Experimental results

[measured] AgCl (Fm-3m, sodium chloride structure, for Ag): Frenkel pair formation energy = 139.7 kJ/mol